[measured] CdS (dissociates above 1360 C): melting point = 1480 °C
[measured] ScCu (Pm-3m, B2, congruent): melting point = 1120 °C
[measured] FeAl (B2): melting point = 1250 °C
[measured] TiC: melting point = 3060 °C
[measured] P4S3: melting point = 174 °C
[measured] CuO: melting point = 1330 °C
[measured] TiBr4: melting point = 38 °C
[measured] Mo3B2: melting point = 2250 °C
[measured] Ru2B3: melting point = 1600 °C
[measured] Pr (99.8% pure): melting point = 932 °C
[measured] K4CaSi3O9 (incongruent): melting point = 1000 °C
[measured] AlBr3 (molecular solid of Al2Br6): melting point = 97 °C